When Pu (ε (bcc)) is measured, the melting point is 641 °C. Researchers measured O2 (solid) and found that its melting point is -218.8 °C. Researchers measured Ba2TiO4 and found that its melting point is 1860 °C. When KY(MoO4)2 (Pbcn, orthorhombic, approximate value) is measured, the melting point is 970 °C. Researchers measured CdO and found that its melting point is 1540 °C. When ZrS2 (hexagonal, approximate) is measured, the melting point is 1550 °C. When H (solid) is measured, the melting point is -259.04 °C. Researchers measured CrSi (incongruent (peritectic)) and found that its melting point is 1475 °C. Researchers measured CS2 and found that its melting point is -110 °C. When USi2 (α (θ), tetragonal) is measured, the melting point is 1700 °C. Researchers measured Bi12GeO20 (body-centred cubic) and found that its melting point is 925 °C. Researchers measured Zn3Au (incongruent) and found that its melting point is 475 °C. Researchers measured MgO (Fm-3m, NaCl type) and found that its melting point is 2830 °C. Researchers measured NaOH(H2O)4 (β, metastable congruent melting of hydrate) and found that its melting point is -2.73 °C. Researchers measured GdB4 (tetragonal) and found that its melting point is 2650 °C. When ThO2 (face-centred cubic) is measured, the melting point is 3390 °C. When Ta2Rh (σ, incongruent) is measured, the melting point is 1890 °C. Researchers measured Ag2CdGeS4 (incongruent) and found that its melting point is 768 °C. When CuO (monoclinic) is measured, the melting point is 1326 °C. When Li5Sn2 (incongruent) is measured, the melting point is 720 °C. When LiNH2 (I-4, tetragonal) is measured, the melting point is 373 °C. Researchers measured Sm2O3 and found that its melting point is 2320 °C. When Al (commercial purity) is measured, the melting point is 660 °C. When S (α, heated quickly, before transforming to β) is measured, the melting point is 112.8 °C. Researchers measured TiBr3(H2O)6 and found that its melting point is 115 °C. Researchers measured Ne (fcc) and found that its melting point is -249 °C. When Dy2O3 (approximate) is measured, the melting point is 2385 °C. Researchers measured Y3Al5O12 (garnet) and found that its melting point is 1930 °C. Researchers measured CuGaTe2 and found that its melting point is 870 °C. Researchers measured SiHBr3 and found that its melting point is -74 °C. When Na2Mg3(SO4)4 is measured, the melting point is 814 °C. Researchers measured Ga2Mg5 (congruent) and found that its melting point is 470 °C.